composition	melting point (measured) [°C]
ThO2	3290
BaB8O13 (congruent)	889
CsBe2F5 (α)	480
Ge (Fd-3m, diamond)	934
ThC2 (approximate)	2655
TaF5 (C2/m, monoclinic)	96.8
AgCl (cerargyrite)	455
ZnBr2 (hexagonal)	402
Si2I6	250
Na2BeF4	578
Ti3Au (Pm-3n, A15, congruent)	1395
Rb2Ce(NO3)5(H2O)4	60
K2Cr2O7	396
Cu (pure, oxygen-free)	1080.5
TlAl(SO4)2(H2O)12	91
Ca2Fe2O5	1449
Sb2Se3 (stibnite structure)	612
NaGaGe3O8 (feldspar)	952
InSb (congruent)	527.7
Sb2O3 (valentinite)	656
SeO3	118.5
FeSi2 (high-temperature form (H))	1220
Ti(NO3)4	58
Cu2FeSnSe4 (incongruent)	686
SrF2 (Fm-3m, CaF2 type)	1477
CrSi2	1570
U3Sb4 (incongruent, peritectic decomposition)	1695
ZnBr2 (R-3m, trigonal)	394
PoBr4 (approximate)	330
BaBeF4 (γ, congruent)	1080
CaS (Fm-3m, B1)	2525
Si3Br8	46